Experiment gives Ca3Mn1.5Al0.5(SiO4)2(OH)4 (at 589 nm, henritermierite, in the basal plane) a refractive index of 1.8.

Experiments find that MgSiO3 (at 589 nm, middle principal value) has a refractive index of 1.7.

Experiments find that MgHPO4(H2O)3 (middle principal value) has a refractive index of 1.5.

Experiment gives Ca2Al2O5(H2O)6 (at 589 nm, hexagonal, along c) a refractive index of 1.5.

Experiments find that Sb2O3 (Fd-3m, at 589 nm, senarmontite) has a refractive index of 2.1.

Experiments find that Fe3(OH)2(PO4)2(H2O)8 (at 589 nm, greatest principal value) has a refractive index of 1.7.

Experiment gives H2O (ice, 273 K) a refractive index of 1.3.

Experiments find that YAlO3 (Nd-doped, along a) has a refractive index of 2.

Experiments find that BaCuSi4O10 (at 589 nm, effenbergerite, along c) has a refractive index of 1.6.

Experiments find that Ba0.5Sr0.5Nb2O6 (P4bm, at 632.8 nm, along c) has a refractive index of 2.3.

Experiments find that TiO2 (Pbca, at 589 nm, brookite, single value listed) has a refractive index of 2.6.

Experiment gives Ca(VO)2(PO4)2(H2O)5 (at 589 nm, sincosite, greatest principal value) a refractive index of 1.7.

Experiments find that Ca2(UO2)3O2(PO4)2(H2O)7 (Pbca, at 589 nm, phurcalite, greatest principal value) has a refractive index of 1.7.

Experiment gives Cu2Cl(OH)3 (Pnma, at 589 nm, atacamite, middle principal value) a refractive index of 1.9.

Experiments find that Al(UO2)3(PO4)2(OH)3 (at 589 nm, upalite, middle principal value) has a refractive index of 1.7.

Experiment gives Ca4Al6O12SO4 (at 589 nm, only one index listed) a refractive index of 1.6.

Experiments find that SrF2 (film, at 550 nm) has a refractive index of 1.4.

Experiments find that InP (at 488 nm) has a refractive index of 3.9.

Experiment gives LiNbO3 (at 1064 nm, in the basal plane) a refractive index of 2.2.

Experiments find that BaCe(CO3)2F (R-3m, at 589 nm, huanghoite, in the basal plane) has a refractive index of 1.8.

Experiment gives RbTiOAsO4 (Pna21, at 1064 nm, orthorhombic, least principal value) a refractive index of 1.8.

Experiments find that Ce2(MoO4)3 (at 589 nm) has a refractive index of 2.

Experiments find that Cu3Al4(PO4)3(OH)9(H2O)4 (at 589 nm, zapatalite, along c) has a refractive index of 1.6.

Experiments find that Ca2B6O11(H2O)5 (at 589 nm, colemanite, mean over optical directions) has a refractive index of 1.6.